Values from experiment

compound	unit cell (lab-measured)
NpN	a = 4.898 Å
AgAl11O17 (beta alumina, ideal formula; beta alumina normally has excess cation)	a = 5.594 Å, c = 22.49 Å
Na8SO4Si6Al6O24 (noselite)	a = 9.05 Å
SmPdTl (P-62m, Fe2P type)	a = 7.787 Å, c = 3.842 Å
NaMgPO4 (olivine, Eu2+-doped)	b = 6.173 Å, c = 4.935 Å
La2NiGa10 (Ce2NiGa10 type)	a = 4.292 Å, c = 26.41 Å
BaThO3 (E2_1 (perovskite type), listed as cubic)	a = 4.49 Å
Al80Pd10Os10 (decagonal quasicrystal, period along the tenfold axis)	c = 16 Å